Cu (fcc) by measurement -> melting point 1084 °C
Li3BN2H8 by measurement -> melting point 190 °C
La2TiO5 (congruent) by measurement -> melting point 1700 °C
SiClF3 by measurement -> melting point -142 °C
Cs3LaCl6 (β) by measurement -> melting point 777 °C
RbBr (fcc) by measurement -> melting point 682 °C
Nb2Al (σ phase, incongruent) by measurement -> melting point 1890 °C
Cu2GeTe3 (diamond type, congruent) by measurement -> melting point 504 °C
Bi2Te3 (tetradymite) by measurement -> melting point 573 °C
PbSe (maximum melting point of phase diagram) by measurement -> melting point 1080 °C
Mn2V2O7 by measurement -> melting point 1023 °C
Co (β, fcc) by measurement -> melting point 1492 °C
RuTi (Pm-3m, CsCl type) by measurement -> melting point 2120 °C
P4O10 by measurement -> melting point 569 °C
CSe2 by measurement -> melting point -45.5 °C
Ag (IPTS 1948 scale, 1 atm) by measurement -> melting point 960.8 °C
DyI3 by measurement -> melting point 983 °C
Tl2GeS3 (congruent) by measurement -> melting point 497 °C
Ca3MgSi2O8 (merwinite, incongruent) by measurement -> melting point 1575 °C
Cr3B4 (Immm, Ta3B4 type, incongruent) by measurement -> melting point 2070 °C
Cr2Nb (approximate) by measurement -> melting point 1770 °C
MnF2 (P42/mnm, rutile, approximate) by measurement -> melting point 920 °C
Ta4.5Si (hexagonal, approximate) by measurement -> melting point 2510 °C
CdGa3SmS7 (tetragonal) by measurement -> melting point 987 °C
YBa2Cu3O7 (incongruent (peritectic), in air, oxygen content 7-δ) by measurement -> melting point 1020 °C
TaN by measurement -> melting point 2890 °C
Cs3Cu2Cl5 (incongruent) by measurement -> melting point 320 °C
EuF2 by measurement -> melting point 1416 °C
Mo2C (P63/mmc, hexagonal close-packed L'3) by measurement -> melting point 2475 °C
CrO3 (melt decomposes) by measurement -> melting point 197 °C
SrTe3 (incongruent) by measurement -> melting point 850 °C
SrSiO3 (C2, monoclinic) by measurement -> melting point 1580 °C